Experimental results

| composition | piezoelectric coefficient d33 [pC/N], measured |
|---|---|
| K0.48Na0.52NbO3 (ceramic, conventional solid-state preparation, maximum over composition) | 160 |